Laboratory data

In the laboratory, Cs3GaF6 (α) shows a melting point of 851 °C.
In the laboratory, CsSnPS4 (congruent) shows a melting point of 536 °C.